Reported measurements

By experiment, one obtains for NdAuSn (P63/mmc, powder, CaIn2 type) a unit cell of a = 4.7 Å, c = 7.59 Å.

By experiment, one obtains for Sn (I41/amd, polycrystal, β-Sn, matrix phase in melt-spun Sn-3.5Ag alloy) a unit cell of a = 5.83 Å, c = 3.18 Å.

Measurements on RhP2 (arsenopyrite, 298 K) yield a unit cell of c = 5.84 Å.

By experiment, one obtains for Sn2P2S6 (monoclinic, second modification) a unit cell of c = 11.24 Å.

By experiment, one obtains for Be0.10Mg0.34Zn0.56O (P63mc, film, wurtzite) a unit cell of c = 5.02 Å.

Measurements on (V0.5Cr0.5)3AlC2 (P63/mmc, powder, 312 MAX) yield a unit cell of c = 17.73 Å.

By experiment, one obtains for SiC (15R) a unit cell of a = 3.08 Å.

By experiment, one obtains for KClO4 (oP24) a unit cell of a = 8.82 Å.

Measurements on Mg14Si5O24 (anhydrous B) yield a unit cell of a = 5.87 Å, b = 14.18 Å, c = 10.05 Å.

Measurements on (NH4)2MoO2S2 (monoclinic) yield a unit cell of a = 11.38 Å, b = 7.3 Å, c = 10.92 Å.

By experiment, one obtains for NaK2AlH6 (Fm-3m, cubic elpasolite) a unit cell of a = 8.12 Å.

Measurements on Mg6Fe2(CO3)(OH)16(H2O)4 (P63/mmc, pyroaurite-2H) yield a unit cell of a = 3.11 Å, c = 15.61 Å.

By experiment, one obtains for Am2Hf2O7 (Fd-3m, pyrochlore) a unit cell of a = 10.65 Å.

Measurements on PtGa2 (Fm-3m, fluorite, 298 K) yield a unit cell of a = 5.92 Å.

By experiment, one obtains for Fe2F5(H2O)2 (inverse weberite, 298 K) a unit cell of c = 6.67 Å.

Measurements on Sr1.76La1.24Mn2O7 (I4/mmm, Ruddlesden-Popper n=2) yield a unit cell of a = 3.87 Å, c = 20.19 Å.

By experiment, one obtains for WAl12 (Im-3, WAl12 type) a unit cell of a = 7.58 Å.

Measurements on ZrMn1.5Ni0.5 (P63/mmc, C14) yield a unit cell of a = 5 Å, c = 8.17 Å.

Measurements on Pb2Ga2S5 (orthorhombic) yield a unit cell of c = 11.03 Å.

Measurements on (NH4)2SnCl6 (cubic) yield a unit cell of a = 10.06 Å.

By experiment, one obtains for Fe3N (ε-Fe3N type) a unit cell of c = 4.34 Å.

By experiment, one obtains for VC (Fm-3m, B1) a unit cell of a = 4.17 Å.

By experiment, one obtains for Pb3(PO4)2 (room-temperature monoclinic, 297 K) a unit cell of a = 13.82 Å, b = 5.69 Å, c = 9.43 Å.

Measurements on Fe5Si3 (P63/mcm, hexagonal P6_3/mcm, zero-pressure value of quadratic fit to compression data, 298 K) yield a unit cell of a = 6.76 Å, c = 4.74 Å.

Measurements on YCo3H1.75 (R-3m, powder, PuNi3 type) yield a unit cell of a = 5.01 Å, c = 26.57 Å.

By experiment, one obtains for Co a unit cell of a = 2.5 Å, c = 4.1 Å.

Measurements on TiCo2 (Fd-3m, C15) yield a unit cell of a = 6.74 Å.

Measurements on MnWO4 (huebnerite, 298 K) yield a unit cell of a = 4.83 Å, b = 5.76 Å, c = 4.99 Å.

By experiment, one obtains for Sr3Al2As4 (monoclinic, 200 K) a unit cell of a = 13.5 Å, b = 10.46 Å, c = 6.81 Å.

Measurements on Tm (hexagonal) yield a unit cell of a = 3.54 Å, c = 5.56 Å.

Measurements on Cr7C3 (hexagonal) yield a unit cell of a = 14.01 Å, c = 4.53 Å.

By experiment, one obtains for CdSnO3 (orthorhombic perovskite) a unit cell of b = 5.58 Å, c = 7.87 Å.